{"formula": "UGa3 (Pm-3m, AuCu3 type)", "source": "experimental", "magnetic order": "antiferromagnetic"}
{"formula": "Mn3Ga (P63/mmc, film, hexagonal D0_19)", "source": "experimental", "magnetic order": "antiferromagnetic"}
{"formula": "CdFe2O4 (Fd-3m, spinel, normal spinel)", "source": "experimental", "magnetic order": "antiferromagnetic"}
{"formula": "CrSBr (unstrained, zero field)", "source": "experimental", "magnetic order": "antiferromagnetic"}
{"formula": "CeRu2Si1.84Ge0.16 (I4/mmm, ThCr2Si2 type)", "source": "experimental", "magnetic order": "antiferromagnetic"}
{"formula": "NiO (Fm-3m, type II, moments perpendicular to k)", "source": "experimental", "magnetic order": "antiferromagnetic"}
{"formula": "K2FeO4", "source": "experimental", "magnetic order": "antiferromagnetic"}
{"formula": "CaFeO3 (perovskite)", "source": "experimental", "magnetic order": "antiferromagnetic"}